| compound | Vickers hardness [kgf/mm²], measured |
|---|---|
| PdBi (sobolevskite, 50 g load) | 236 |
| LaB6 | 2770 |
| BeO (P63mc, wurtzite) | 1500 |
| CrN (Fm-3m, NaCl type) | 2300 |
| FeCoNiMn0.25Al0.25 (polycrystal, fcc, as-cast) | 150.6 |
| Mo0.901Hf0.099 (300 K) | 450 |
| Ag0.930Pt0.070 (polycrystal, annealed) | 45 |
| HfO2 | 764 |
| Pt0.8593Mg0.1407 (polycrystal, solution treated and water quenched) | 140 |
| Re (soft state, approximate) | 250 |
| MgAl2O4 (Fd-3m, spinel) | 1200 |
| Cr5Si3 | 1054 |
| NaClO3 | 123 |
| KCl (Fm-3m, rock-salt) | 11 |
| Cr2O3 | 2000 |
| C (film, diamond, HV0.01, mean value, tool coating) | 9000 |